Laboratory data

K2TcCl6 (Fm-3m, face-centred cubic, K2PtCl6 type, from Curie-Weiss fit, for Tc) by measurement -> effective paramagnetic moment 4.3 μB
UPtGa5 (Curie-Weiss fit above 500 K, for U, along [001]) by measurement -> effective paramagnetic moment 3.5 μB
TiCl3 (α, room-temperature moment, reduced by antiferromagnetic interaction, for Ti, 298 K) by measurement -> effective paramagnetic moment 1.31 μB
(NH4)4H6MnMo6O24(H2O)3 (for Mn) by measurement -> effective paramagnetic moment 5.55 μB
GdCl3 (from Curie constant, for Gd) by measurement -> effective paramagnetic moment 7.97 μB
Ni(N2H4)2SO4 (for Ni) by measurement -> effective paramagnetic moment 3.2 μB
Gd2(SO4)3 (Curie-Weiss fit 82.4 to 720.8 K, for Gd) by measurement -> effective paramagnetic moment 7.89 μB
(NH4)3FeF6 (for Fe) by measurement -> effective paramagnetic moment 5.8 μB
EuLu2S4 (I-43d, Th3P4 type, for Eu) by measurement -> effective paramagnetic moment 6.8 μB
Dy (α, for Dy, 298 K) by measurement -> effective paramagnetic moment 10.83 μB
VO2 (above the metal-insulator transition, for V) by measurement -> effective paramagnetic moment 2.33 μB
K2RuCl5 (temperature-dependent, Ru-Ru interaction in chloro-bridged dimer, for Ru, 300 K) by measurement -> effective paramagnetic moment 1.64 μB
K2BaCo(NO2)6 (for Co, 300 K) by measurement -> effective paramagnetic moment 1.81 μB
Sc2FeRu3Rh2B2 (fit 100-400 K, for Fe) by measurement -> effective paramagnetic moment 4 μB
Pr0.5Dy0.5Ni2B2C (average per rare-earth atom) by measurement -> effective paramagnetic moment 7.67 μB
Co0.6Ni0.4As3 (Im-3, skutterudite, for Ni) by measurement -> effective paramagnetic moment 1.24 μB
YNi4B (for Ni) by measurement -> effective paramagnetic moment 0.5 μB
Cs2CoCl4 (for Co, 77 K) by measurement -> effective paramagnetic moment 4.54 μB
NiS2 (for Ni) by measurement -> effective paramagnetic moment 3.19 μB
Tb0.8Gd0.2Al2 (average per rare-earth atom) by measurement -> effective paramagnetic moment 9.45 μB
Cr2O3 (R-3c, α, corundum, for Cr) by measurement -> effective paramagnetic moment 3.73 μB
LaMnSi (P4/nmm, PbFCl type, for Mn) by measurement -> effective paramagnetic moment 2 μB
Co0.17Zn0.83Al2O4 (Fd-3m, spinel, for Co) by measurement -> effective paramagnetic moment 4.08 μB
UO2 (Fm-3m, CaF2 type, for U) by measurement -> effective paramagnetic moment 3.2 μB
LaAlO3 (perovskite, dilute Cr on Al site, extrapolated to zero Cr content, for Cr) by measurement -> effective paramagnetic moment 4 μB
GdPdSb (P63/mmc, CaIn2 type, for Gd) by measurement -> effective paramagnetic moment 8.1 μB
DyCo2Ge2 (I4/mmm, for Dy) by measurement -> effective paramagnetic moment 10.17 μB
La2NiO4 (approximate, high-temperature Curie-Weiss region, for Ni) by measurement -> effective paramagnetic moment 3 μB
NpC (Fm-3m, NaCl type, for Np) by measurement -> effective paramagnetic moment 3.22 μB
K3CoF6 (for Co) by measurement -> effective paramagnetic moment 5.5 μB
Bi1.6Fe0.095Ti2O7 (Fd-3m, pyrochlore, oxygen-deficient, O7-δ; moment at the stated temperature, for Fe, 293 K) by measurement -> effective paramagnetic moment 5.81 μB
MnAu4 (I4/m, Ni4Mo type, for Mn) by measurement -> effective paramagnetic moment 4.85 μB